Experimental results

compound & method & exciton binding energy [eV] \\
\hline
AgI & experiment & 0.05 \\
Kr (fcc, Wannier series Rydberg from n>1 states; n=1 exciton deviates) & experiment & 1.53 \\
Ne (solid, n=1 bulk exciton, J=1/2, gap minus n=1 energy) & experiment & 4.12 \\
Ge & experiment & 0.00415 \\
MoS2 (2H, A exciton series, 77 K) & experiment & 0.042 \\
CdCl2 & experiment & 0.5 \\
ZnSe (low temperature, from spacing of ground and first excited exciton peaks, hydrogenic formula) & experiment & 0.02 \\
Ge (direct-gap exciton, 77 K) & experiment & 0.0017 \\